Values from experiment

Researchers measured HgBr2 and found that its band gap is 3.6 eV.